Laboratory data

[measured] Cu0.58Ni0.42 (291 K): resistivity = 49.02 μΩ cm